In the laboratory, OsSbSe (arsenopyrite type, 298 K) shows a unit cell of b = 6.34 Å.
In the laboratory, Cu2HgGeTe4 (I-42m, stannite, 300 K) shows a unit cell of a = 6.114 Å, c = 11.928 Å.
According to lab measurements, Ag (Fm-3m, fcc, 293 K) has a unit cell of a = 4.077 Å.
According to lab measurements, CoTi1.5O4 (Fd-3m, spinel) has a unit cell of a = 8.404 Å.
In the laboratory, Rb2LiVF6 (R-3m, 12L elpasolite, Cs2NaCrF6 type) shows a unit cell of a = 5.891 Å, c = 28.83 Å.
In the laboratory, AgAl11O17 (P63/mmc, powder, β-alumina, 4.2 K) shows a unit cell of a = 5.587 Å, c = 22.513 Å.
According to lab measurements, Al5(PO4)(SO4)(OH)10(H2O)8 (hotsonite, triclinic) has a unit cell of a = 11.288 Å.
In the laboratory, Ce (Fm-3m, fcc (low-temperature), low-temperature form, below -157 C on cooling) shows a unit cell of a = 4.85 Å.
In the laboratory, CuSe (klockmannite, deformed covellite type) shows a unit cell of a = 14.206 Å, c = 17.25 Å.
In the laboratory, Tl0.7Bi0.3Sr2CuO5 (P4/mmm, ceramic, tetragonal, quenched from 850 C, oxygen content 5±δ) shows a unit cell of a = 3.74 Å, c = 9.04 Å.
In the laboratory, BaCo2(PO4)2 (polycrystal, hexagonal Ba(ZnPO4)2 type, high-temperature phase, stable above about 760 C) shows a unit cell of a = 5.208 Å, c = 8.22 Å.
In the laboratory, MgAl2(PO4)2(OH)2 (lazulite) shows a unit cell of b = 7.26 Å.